Laboratory data

Mg65Cu25Y10 (amorphous) | experimental | density 3.3 g/cm³
FeS2 (marcasite) | experimental | density 4.9 g/cm³
H2Pt(OH)6 (C2/c, monoclinic, directly measured, not from X-rays) | experimental | density 4.2 g/cm³
Cu3(CO3)2(OH)2 (azurite, specific gravity of natural mineral) | experimental | density 3.8 g/cm³
CuAl2 | experimental | density 4.4 g/cm³
NiAs2 (Pbca, α, directly measured density) | experimental | density 7.2 g/cm³
(NH4)2SO4 (orthorhombic, 293 K) | experimental | density 1.8 g/cm³
PbTe (Fm-3m, rock-salt, 300 K) | experimental | density 8.2 g/cm³
Pr (β, higher allotrope, not at 20 C) | experimental | density 6.6 g/cm³
Co3O4 (spinel) | experimental | density 6.1 g/cm³
Fe12Si (initial density of shock-wave samples) | experimental | density 7.6 g/cm³
Pt (Fm-3m, fcc, 293 K) | experimental | density 22 g/cm³